Laboratory data

| formula | elastic constant C33 [GPa], lab-measured |
|---|---|
| MgSiO3 (enstatite, orthorhombic, adiabatic, 298 K) | 214 |
| SiC (6H, mixed polytype specimen, predominantly 6H, 298 K) | 564 |
| Zn (P63/mmc, hcp, 500 K) | 59.82 |
| Al2O3 (trigonal (rhombohedral)) | 500.8 |
| Be (hexagonal, 150 K) | 341.8 |
| Bi (trigonal, 298 K) | 37 |
| C56.4SbCl5 (stage 4) | 30.82 |
| Mg (hexagonal, adiabatic, 298 K) | 61.5 |
| KNbO3 (constant electric field, 298 K) | 245 |
| CdSe (hexagonal, 298 K) | 84.3 |
| SrMoO4 (tetragonal) | 104.2 |
| Nd (dhcp) | 60.86 |